Laboratory data

- Bi2Pb0.3Sr2Ca2Cu2.2Co0.8O10 (ceramic, 2223, nominal composition, oxygen excess delta not included): superconducting temperature (measured) 118 K
- Ge0.976Te (f.c.c.): superconducting temperature (measured) 0.08 K
- Ba0.15La1.85CuO4 (K2NiF4 type): superconducting temperature (measured) 30 K
- LaRu2P2 (onset): superconducting temperature (measured) 4.4 K
- La2NiGe3 (polycrystal, AlB2-derived hexagonal, transition midpoint): superconducting temperature (measured) 0.4 K
- La1.65Sr0.35CaCu2O6 (tetragonal, maximum reported Tc): superconducting temperature (measured) 60 K
- Hf (hexagonal): superconducting temperature (measured) 0.128 K
- Y5Ba8Cu13O28 (Pmm2, maximum Tc, oxygen content 28-δ): superconducting temperature (measured) 91 K
- (Mo0.6Ru0.4)82B18 (amorphous, metallic glass, before irradiation): superconducting temperature (measured) 6.05 K
- Bi2Sr2Ca2Cu3O10 (Bi2223, maximum): superconducting temperature (measured) 110 K
- Bi2Sr2Ca2Cu3O10 (oxygen content 10+delta): superconducting temperature (measured) 105 K
- LuNi2B2C (I4/mmm, LuNi2B2C type): superconducting temperature (measured) 16.1 K